Experimental results

| compound | unit cell, measured |
|---|---|
| TlNbWO6 (Fd-3m, defect pyrochlore) | a = 10.36 Å |